Al2O3 (α, 1273 K) | experimental | thermal conductivity 6.1 W/(m K)